Reported measurements

KBr | lab-measured | heat capacity 52 J/(mol K)
CaAl2(Al2Si2O10)(OH)2 (margarite, 298.15 K) | lab-measured | heat capacity 323 J/(mol K)